Values from experiment

| formula | static permittivity, measured |
|---|---|
| SiO2 (amorphous, fused quartz, same at 1 MHz, 100 MHz and 10 GHz) | 3.78 |
| NaAlSi2O6(H2O) (analcime) | 5.8 |
| SiO2 (amorphous, fused silica, electrical value, long-wavelength limit) | 3.75 |
| NaNO2 (orthorhombic, eps11, clamped, along a) | 8 |
| SiO2 (quartz, constant strain, along c) | 4.68 |
| Pb0.975Ti0.975Mn0.025O2.975 (ceramic, tetragonal perovskite, isotropic value, at 1 MHz, 97.7% dense) | 148 |
| Pb(Zn0.2933Nb0.5867Ti0.12)O3 (tetragonal perovskite, constant stress, poled along measurement direction, along [001]) | 900 |
| PbSe (approximate) | 280 |
| Bi3.15Nd0.85Ti3O12 (film, at 500 kHz, highly c-axis oriented) | 177 |
| Mg5Ta4O15 (ceramic, at 7.2 GHz) | 17 |
| AlAs (F-43m, zincblende) | 10.06 |
| K0.5Na0.5NbO3 (ceramic, hot pressed, 298 K) | 500 |